[lab-measured] InP (F-43m, zincblende, converted from measured e14 using c44; Fe-doped, 300 K): piezoelectric coefficient d14 = -1.8 pC/N
[lab-measured] RbH2PO4: piezoelectric coefficient d14 = 4 pC/N
[lab-measured] Sr3NbGa3Si2O14 (Ca3Ga2Ge4O14 type): piezoelectric coefficient d14 = -0.8 pC/N
[lab-measured] CuBr (F-43m, zincblende): piezoelectric coefficient d14 = 16 pC/N
[lab-measured] KH2AsO4 (I-42d, tetragonal, 298 K): piezoelectric coefficient d14 = 25 pC/N
[lab-measured] AlSb: piezoelectric coefficient d14 = 1.64 pC/N
[lab-measured] NaBrO3: piezoelectric coefficient d14 = -2.4 pC/N
[lab-measured] SiO2 (quartz): piezoelectric coefficient d14 = 0.73 pC/N
[lab-measured] Li2SO4(H2O) (monoclinic, class 2, 298 K): piezoelectric coefficient d14 = 0.8 pC/N
[lab-measured] Bi4Ge3O12 (cubic -43m): piezoelectric coefficient d14 = 0.87 pC/N
[lab-measured] Li2SO4(H2O) (left crystal, Y parallel b, Z parallel c): piezoelectric coefficient d14 = 3.87 pC/N
[lab-measured] TeO2 (tetragonal 422, 298 K): piezoelectric coefficient d14 = 8.13 pC/N
[lab-measured] NH4H2PO4: piezoelectric coefficient d14 = 1.76 pC/N
[lab-measured] SiO2 (quartz, magnitude; sign printed as ±): piezoelectric coefficient d14 = 0.73 pC/N
[lab-measured] CuCl (nantokite): piezoelectric coefficient d14 = 27.2 pC/N
[lab-measured] AlSb (F-43m, zincblende): piezoelectric coefficient d14 = 1.7 pC/N